Task: give the experimental result for Nb (value at 0 K).
Answer: work function 4 eV

Task: give the experimental result for Mg (hcp).
Answer: work function 3.66 eV

Q: What work function has been measured for Ag?
A: 4.64 eV.

Q: What work function has been measured for Ni (Fm-3m, (110) face, fcc)?
A: 5.04 eV.

Q: What work function has been measured for C?
A: 4.31 eV.

Q: What work function has been measured for Ta (Richardson plot value, not corrected for temperature dependence, 1200 to 2000 K)?
A: 4.19 eV.

Task: give the experimental result for Ca.
Answer: work function 2.82 eV

Task: give the experimental result for W ((100) face, clean surface, generally accepted value).
Answer: work function 4.5 eV